Measured properties

NiFe2O4 (spinel) | experimental | saturation magnetostriction -17 10⁻⁶
Ti0.18Fe2.82O4 (along [111], 293 K) | experimental | saturation magnetostriction 109 10⁻⁶
Y3Fe5O12 (Ia-3d, garnet, along [111], 78 K) | experimental | saturation magnetostriction -5.2 10⁻⁶
Fe0.789Cr0.211 (along [100], 293 K) | experimental | saturation magnetostriction 52 10⁻⁶
Fe50Ni30P14B6 (amorphous) | experimental | saturation magnetostriction 17.5 10⁻⁶
Fe (along [100], 298 K) | experimental | saturation magnetostriction 20.7 10⁻⁶
Fe80B20 (amorphous, 298 K) | experimental | saturation magnetostriction 32 10⁻⁶
Ni (polycrystal, annealed, 99.9% Ni) | experimental | saturation magnetostriction -33 10⁻⁶
Fe (Im-3m, bcc (α), along [111], 298 K) | experimental | saturation magnetostriction -21 10⁻⁶
Fe (relative to demagnetized state, along [100]) | experimental | saturation magnetostriction 17.1 10⁻⁶
Tm3Fe5O12 (garnet, along [111], 298 K) | experimental | saturation magnetostriction -5.2 10⁻⁶
Ni98Ga2 (polycrystal, longitudinal (parallel to field), as cast, 298 K) | experimental | saturation magnetostriction -39 10⁻⁶
Ni0.6Zn0.4Fe2O4 (spinel) | experimental | saturation magnetostriction -15 10⁻⁶
Tm3Fe5O12 (Ia-3d, garnet, along [111], 78 K) | experimental | saturation magnetostriction -31.2 10⁻⁶
Fe83Ga17 (polycrystal, textured directionally solidified rod, along rod axis, no prestress) | experimental | saturation magnetostriction 269 10⁻⁶
Mn0.60Fe2.40O4 (along [100], 173 K) | experimental | saturation magnetostriction -2 10⁻⁶
Mn0.75Fe2.25O4 (Fd-3m, spinel, along [111], 293 K) | experimental | saturation magnetostriction 27 10⁻⁶
Li0.5Fe2.5O4 (spinel, along [111], 293 K) | experimental | saturation magnetostriction 2.7 10⁻⁶
Fe3O4 (along [100], 293 K) | experimental | saturation magnetostriction -20 10⁻⁶
Fe77V3P13C7 (amorphous, melt-quenched ribbon, 298 K) | experimental | saturation magnetostriction 21.6 10⁻⁶
Fe72Ru8P13C7 (amorphous, melt-quenched ribbon, 298 K) | experimental | saturation magnetostriction 14 10⁻⁶
Y3Fe5O12 (along [111], 298 K) | experimental | saturation magnetostriction -3 10⁻⁶
Fe76Ru2Si6B16 (amorphous, melt-quenched ribbon, 298 K) | experimental | saturation magnetostriction 32.1 10⁻⁶
Ni0.99Co0.01Mn0.02Fe1.9O4 (polycrystal, 95.0% dense) | experimental | saturation magnetostriction -33 10⁻⁶